Values from experiment

composition, source, Debye temperature [K]
"KBr (from low-temperature heat capacity, calorimetric)", experimental, 174
"Pr (calorimetric, 298 K)", experimental, 138
"Ta (from data near half the Debye temperature, calorimetric)", experimental, 230
"MgSiO3 (perovskite, elastic, 298 K)", experimental, 1094
"Fe (diffraction, 300 K)", experimental, 393
CuInTe2 (T to 0 K limit), experimental, 191.4
Sm (calorimetric), experimental, 169
"Hf (low-temperature limit, calorimetric)", experimental, 252
"NaCl (Fm-3m, rock-salt, from low-temperature specific heat, calorimetric)", experimental, 321
"Ir (Fm-3m, fcc)", experimental, 316
Zr (calorimetric), experimental, 280
"NaCl (Fm-3m, rocksalt, best fit of Debye curve to heat capacity over the range, calorimetric, 25 to 664 K)", experimental, 281
"V2AlC (211 MAX phase, elastic)", experimental, 696
"Mg (P63/mmc, hcp, calorimetric, 0 K)", experimental, 396
"Pb (from low-temperature T^3 heat capacity, calorimetric)", experimental, 108
"Mn (for T near half the Debye temperature, calorimetric)", experimental, 420
In (elastic), experimental, 85
"VO2 (from heat capacity at 50-100 K, calorimetric)", experimental, 700
"LiF (approximate, at or below 40 K)", experimental, 730
"V (from low-temperature specific heat, critically selected value, calorimetric)", experimental, 399
"As (R-3m, grey)", experimental, 250
W, experimental, 379
"Ba (limit T to 0 K, calorimetric)", experimental, 111
Al2O3 (corundum), experimental, 1034
"HgCr2Se4 (Fd-3m, spinel, high temperature range)", experimental, 540
"KCl (at T about half the Debye temperature, calorimetric)", experimental, 230
"Ge (Fd-3m, diamond, from specific heat between θ/2 and θ, calorimetric)", experimental, 400
"Ag (from room-temperature elastic constants, elastic, 298 K)", experimental, 214
"RbF (Fm-3m, rock salt, Hill average of room-temperature elastic constants, elastic, 295 K)", experimental, 215.1
"C (graphite, from liquid-helium-range heat capacity, calorimetric)", experimental, 420
"Pt (Bloch-Grüneisen fit, high-temperature value (theta/3 to theta), resistivity)", experimental, 240
"CaCO3 (R-3c, calcite, Hill average from single-crystal elastic constants, elastic, 298 K)", experimental, 494.8